Experimental results

compound, source, density [g/cm³]
Fe78B13Si9 (amorphous), experimental, 7.18
"Ca6Si6O17(OH)2 (xonotlite, natural mineral)", experimental, 2.71